Laboratory data

Researchers measured KClO3 (at about 25 MHz) and found that its static permittivity is 6.16.
Researchers measured Li3BO3 (ceramic, at microwave frequency, sintered at 600 C) and found that its static permittivity is 5.
When Mg4Nb1.9375V0.0625O9 (ceramic, microwave frequency, sintered at 1025 C) is measured, the static permittivity is 11.6.
Researchers measured (PbMg0.3333Nb0.6667O3)0.67(PbTiO3)0.33 (poled, clamped (constant strain), in the basal plane) and found that its static permittivity is 1434.
When HgS (α, in the basal plane) is measured, the static permittivity is 18.2.
When K0.45Na0.55NbO3 (ceramic, poled ceramic, eps11, free (constant stress), doped with 0.5 mol% K4CuNb8O23, 298 K) is measured, the static permittivity is 425.
When LiTaO3 (R3c, congruent composition, constant strain (clamped), in the basal plane) is measured, the static permittivity is 42.
Researchers measured SrTiO3 (tetragonal perovskite, low-temperature saturation value, quantum paraelectric, 4 K) and found that its static permittivity is 20000.
Researchers measured SiO2 (α-quartz, constant stress, in the basal plane) and found that its static permittivity is 4.52.
Researchers measured ZnSe (linear extrapolation to 0 K from data above 100 K, 0 K) and found that its static permittivity is 8.8.
When ZnAl2O4 (ceramic, microwave frequency, 97.0% dense) is measured, the static permittivity is 9.
Researchers measured NaF (at 5 kHz, 298 K) and found that its static permittivity is 5.08.